AgPbBiSe₃ is a narrow-gap material. Its band gap is around 0.48 eV. For Bi₂Pb, the band gap is zero.